Reported measurements

Measurements on C (P63/mmc, graphite, within layer, for C-C, in the basal plane) yield a bond length of 1.42 Å.